Reported measurements

## KClO4 (Pnma, orthorhombic, 298 K)
Measured results
formation enthalpy: -433.3 kJ/mol

## KH2PO4 (298 K)
Measured results
formation enthalpy: -1570.7 kJ/mol

## Pd(OH)4 (298 K)
Measured results
formation enthalpy: -648.5 kJ/mol

## Ga2S3 (298 K)
Measured results
formation enthalpy: -516.3 kJ/mol

## CdI2 (hexagonal, 298 K)
Measured results
formation enthalpy: -204.2 kJ/mol

## WSi2 (298 K)
Measured results
formation enthalpy: -79.6 kJ/mol

## ZrBr4 (cubic)
Measured results
formation enthalpy: -759 kJ/mol

## Ni3P (tetragonal, 298 K)
Measured results
formation enthalpy: -220.1 kJ/mol

## Cd(OH)2 (298 K)
Measured results
formation enthalpy: -561 kJ/mol

## ThS2 (orthorhombic, 298 K)
Measured results
formation enthalpy: -627.6 kJ/mol

## NpI3 (298 K)
Measured results
formation enthalpy: -512.4 kJ/mol

## CaSO4(H2O)0.5 (β, microcrystalline)
Measured results
formation enthalpy: -1574.7 kJ/mol

## WO3 (298 K)
Measured results
formation enthalpy: -850 kJ/mol

## H3OUF6 (derived from measured decomposition enthalpy with auxiliary data, 298.15 K)
Measured results
formation enthalpy: -2641.4 kJ/mol

## PbS (298.15 K)
Measured results
formation enthalpy: -99.99 kJ/mol

## La2O3 (298 K)
Measured results
formation enthalpy: -1790 kJ/mol